Values from experiment

compound & method & unit cell \\
\hline
Sb2V3 (R-3m, Fe3Sn2 type) & experiment & a = 5.551 Å, c = 20.35 Å \\
Fe (Fm-3m, γ, fcc, 1440 K) & experiment & a = 3.666 Å \\
Sr2.63La0.37Ge0.63Sb2.37Se8 (orthorhombic) & experiment & c = 28.812 Å \\
DyMnO2.94 (orthorhombic perovskite, quenched from 1400 C in air) & experiment & a = 5.272 Å, b = 5.792 Å, c = 7.379 Å \\
Pb11.1Tl0.9As17.6Ag2.3S40 (rathite I) & experiment & a = 25.16 Å, b = 7.94 Å, c = 8.47 Å \\
Nb2AlC (P63/mmc) & experiment & a = 3.1 Å, c = 13.8 Å \\
SiO2 (P63/mmc, high tridymite, 733 K) & experiment & a = 5.052 Å, c = 8.27 Å \\
Fe0.8Be0.2 (Im-3m, bcc (A2), solid solution) & experiment & a = 2.815 Å \\
La0.8Li0.2MnO3 (ceramic, hexagonal, nominal composition, wet chemistry, 1200 C) & experiment & a = 5.526 Å, c = 13.334 Å \\
YReB4 (298 K) & experiment & a = 5.961 Å, b = 11.532 Å, c = 3.596 Å \\
S (orthorhombic (A16)) & experiment & a = 12.92 Å, b = 24.55 Å, c = 10.48 Å \\
MnSeO3(H2O)2 & experiment & a = 10.89 Å, b = 6.55 Å, c = 6.65 Å \\
N (Pa-3, α, solid nitrogen, below -237.6 C) & experiment & a = 5.661 Å \\
Bi2Sr2CuO6 (2201, orthorhombic subcell of modulated structure, 298 K) & experiment & a = 5.41 Å, b = 5.43 Å, c = 24.6 Å \\
YBa2(Cu0.975Co0.025)3O6 (polycrystal, tetragonal 123, nitrogen-annealed, nominal oxygen content 6) & experiment & a = 3.866 Å, c = 11.759 Å \\
La0.9Sr0.1Ga0.8Mg0.2O2.85 (monoclinic) & experiment & a = 7.816 Å, b = 5.539 Å, c = 5.515 Å \\
SiC (P63mc, 4H) & experiment & a = 3.1 Å \\
CeRh2 (Fd-3m, C15 Cu2Mg type) & experiment & a = 7.538 Å \\
Cu17Sn3 (Im-3m, β, A2, phase stable above 600 C) & experiment & a = 3.026 Å \\
ThC2 (α, pseudo-orthorhombic cell, pseudo-orthorhombic description of monoclinic lattice, cooled from melt) & experiment & a = 10.555 Å, b = 8.233 Å, c = 4.201 Å \\
Mo2C (hcp, 298 K) & experiment & a = 3.023 Å, c = 4.734 Å \\
InN (P63mc, wurtzite, 300 K) & experiment & a = 3.544 Å \\
In4Se3 (orthorhombic) & experiment & a = 15.297 Å, b = 12.308 Å, c = 4.081 Å \\
ErBa2Cu3O6.82 (orthorhombic 123) & experiment & a = 3.815 Å, b = 3.884 Å, c = 11.659 Å \\